Experimental results

| composition | magnetic order, measured |
|---|---|
| Ca3Co1.6Fe0.4O6 (R-3c, powder, amplitude-modulated or partially disordered, zero net moment) | antiferromagnetic |
| Fe | ferromagnetic |
| HoCu3Fe4O12 (perovskite) | ferrimagnetic |
| U3Sn5 (polycrystal) | ferromagnetic |
| LiNiPO4 | antiferromagnetic |
| TbFeO3 (Tb and Fe ordered, below about 3 K) | antiferromagnetic |
| Na2Rb0.3Cs0.7C60 (polymer) | antiferromagnetic |
| CrF3 (rhombohedral VF3 type) | antiferromagnetic |
| FeO (wüstite, nonstoichiometric FexO) | antiferromagnetic |
| CrMn2O4 (spinel) | ferrimagnetic |
| Fe2O3 (maghemite, 298 K) | ferrimagnetic |
| Na2CoFeF7 (weberite type) | ferrimagnetic |
| Cr0.94Fe0.055Mn0.005 | antiferromagnetic |
| FeCl2 (R-3m, CdCl2 type, metamagnetic) | antiferromagnetic |
| Pd2MnSb | ferromagnetic |
| CsMnF4 (P4/n) | ferromagnetic |
| Li2Mn(SO4)2 (P21/c, powder, marinite) | antiferromagnetic |
| Fe2.4Ti0.6O4 (spinel) | ferrimagnetic |
| La0.67Ba0.22Sr0.11MnO3 (5 K) | ferromagnetic |
| NaMnF4 (non-collinear, canting angle 13 deg) | antiferromagnetic |
| USb (type I or IA) | antiferromagnetic |
| MnSe0.9Te0.1 (Fm-3m, NaCl type) | antiferromagnetic |
| Fe2.1Mn0.9Al (Fm-3m, polycrystal, L2_1, nominal composition) | ferromagnetic |
| Cu2O(SO4) (canted) | ferrimagnetic |